Measured properties

Ge (interstitial Cu diffusivity, not effective diffusivity, for Cu) by measurement -> activation energy of diffusion 0.33 eV
Al2O3 (R-3c, α (sapphire), Ti-doped, for O, 1473 to 1773 K) by measurement -> activation energy of diffusion 5.1 eV
CdS (interstitial, near 400 C, for Cu, 673 K) by measurement -> activation energy of diffusion 0.56 eV
Ag (for Au) by measurement -> activation energy of diffusion 1.9739 eV
Nb (α, for H, 123 to 273 K) by measurement -> activation energy of diffusion 0.06808 eV
Si (amorphous, film, undoped a-Si:H, 7.6 at.% H, for H) by measurement -> activation energy of diffusion 1.49 eV
CdTe (Te-saturated, for Te) by measurement -> activation energy of diffusion 1.38 eV
Ge (interstitial, for Ag, 973 to 1173 K) by measurement -> activation energy of diffusion 1 eV
AgI (α, for Ag, 418 to 493 K) by measurement -> activation energy of diffusion 0.097 eV
GaAs (doubly charged vacancy term, scales as (n/ni)^2, value at n = ni, for Sn) by measurement -> activation energy of diffusion 4.1 eV
Cr0.819Ni0.181 (bcc α, for Cr, 1423 to 1688 K) by measurement -> activation energy of diffusion 2.6886 eV
Fe (dilute, paramagnetic range below 911 C, for Cr, 1033 to 1184 K) by measurement -> activation energy of diffusion 2.5746 eV
Pb (for Ag) by measurement -> activation energy of diffusion 0.65914 eV
Si (for As) by measurement -> activation energy of diffusion 4.1 eV
SiC (P63mc, 6H, probably interstitial diffusion, for Be, 1973 to 2373 K) by measurement -> activation energy of diffusion 3.1 eV
Zr0.85Ca0.15O2 (fluorite, tracer diffusion, for O) by measurement -> activation energy of diffusion 1.22 eV